Laboratory data

compound, source, unit cell
Pb2P2S6 (monoclinic), experimental, b = 7.456 Å
"Bi3NbTiO9 (Aurivillius, orthorhombic)", experimental, "a = 5.431 Å, b = 5.389 Å, c = 25.05 Å"
Tb0.8Gd0.2Al2, experimental, a = 7.87 Å
SiO2 (C30), experimental, "a = 4.97 Å, c = 6.93 Å"
SrGeOS2 (orthorhombic), experimental, a = 4.662 Å
"Nb3Os2 (P42/mnm, D8_b)", experimental, "a = 9.844 Å, c = 5.056 Å"
Zn3Sb2 (α), experimental, "a = 15.212 Å, c = 74.83 Å"
Hf (hex), experimental, a = 3.2 Å
"YRh4B4 (P42/nmc, 293 K)", experimental, "a = 5.31 Å, c = 7.402 Å"
KMnBP2O8(H2O)3 (hexagonal), experimental, a = 9.639 Å
YSi (orthorhombic), experimental, "a = 4.25 Å, b = 10.52 Å, c = 3.82 Å"
"CrN (film, cubic, deposited at 200 °C on steel)", experimental, a = 4.13 Å
"Ag0.3In3.9Te6 (I-4, polycrystal, thiogallate)", experimental, "a = 6.17 Å, c = 12.34 Å"
"Ba7Nb3.85Cr0.15MoO20.075 (P-3m1, powder, 7H polytype, 298 K)", experimental, "a = 5.862 Å, c = 16.538 Å"
"RhAs3 (Im-3, skutterudite, 298 K)", experimental, a = 8.443 Å
"YAlO3 (P63/mmc, (1,0)-type)", experimental, "a = 3.68 Å, c = 10.52 Å"